| Compound | Band-gap energy (eV) |
|---|---|
| nickel nitride (Ni₃N) | 0 |
| Nb₄NiSi | 0 |